formula & method & melting point [°C] \\
\hline
K3CrO4F & experiment & 762 \\
PbO & experiment & 880 \\
Cr3Si (congruent) & experiment & 1770 \\
MoO3 (molybdite) & experiment & 801 \\
Pb9Sb22S42 (zinkenite, incongruent) & experiment & 590 \\
HgTl2SiSe4 (tetragonal, incongruent) & experiment & 430 \\
Mn2P2O7 (approximate) & experiment & 1200 \\
CoSb3 (skutterudite, incongruent, peritectic) & experiment & 873 \\
TeBr4 & experiment & 363 \\
CF4 & experiment & -184 \\
GaCl3 & experiment & 75 \\
TiBr4 & experiment & 38 \\
LaFeO3 (approximate value) & experiment & 1880 \\
FeZn13 (ζ, monoclinic, incongruent (peritectic)) & experiment & 530 \\
GaMg (congruent) & experiment & 370 \\
Mn3O4 (hausmannite) & experiment & 1560 \\